Values from experiment

compound & method & thermal conductivity [W/(m K)] \\
\hline
Cd3As2 (2e+18 carriers per cm³, undoped, 150 K) & experiment & 2.7 \\
SiO2 (amorphous, film, 400 nm SIMOX oxide film, 300 K) & experiment & 0.82 \\
SiO2 (quartz, in the basal plane) & experiment & 6.2 \\
Ru (373 K) & experiment & 117 \\